composition	refractive index (lab-measured)
H2KFe(PO4)2 (at 589 nm, middle principal value)	1.665
ZnO (at 450 nm, hexagonal, 6mm, in the basal plane)	2.106
ZnS (polycrystal, at 12000 nm, CVD, 298 K)	2.17
BaTiO3 (tetragonal, along c)	2.364
TlBr (film, at 24000 nm)	2.32
SiO2 (at 589 nm, quartz, mean over directions)	1.55
NaCl (at 5000 nm)	1.519
Nb0.5Ti0.5 (at 2000 nm, annealed 1200 C)	4.13
Mn9As3O11(OH)9(H2O)2 (at 589 nm, synadelphite, single value for orthorhombic crystal)	1.751